composition, source, birefringence
PbCuSO4(OH)2 (linarite), experimental, 0.05
"NaAl3(PO4)2(OH)4 (at 589 nm, brazilianite)", experimental, 0.021
"CaMgSi2O6 (at 589 nm, diopside)", experimental, 0.027
"NaAlSi3O8 (at 589 nm, albite)", experimental, 0.011
"ZrSiO4 (I41/amd, zircon, gem-quality natural mineral)", experimental, 0.059
Na4Sn5O2S10(H2O)20, experimental, 0.019
"Al2SiO5 (at 589 nm, andalusite, gamma minus alpha)", experimental, 0.011
"Li2SO4(H2O) (P21, at 1064 nm)", experimental, 0.024
"CaSiO3 (at 589 nm, wollastonite)", experimental, 0.015
"TiO2 (Pbca, at 589 nm, brookite, 298 K)", experimental, 0.1173
"ZrSiO4 (at 589 nm, zircon)", experimental, 0.059
"MnTiO3 (at 589 nm, pyrophanite)", experimental, 0.27
P2O5 (hexagonal), experimental, 0.002
"PbO (at 671 nm, litharge, ordinary minus extraordinary index, Li light)", experimental, 0.13
"Al2SiO4F2 (at 589 nm, topaz, white/blue variety)", experimental, 0.01
"Ca2Mg5Si8O22(OH)2 (at 589 nm, tremolite, mean birefringence)", experimental, 0.027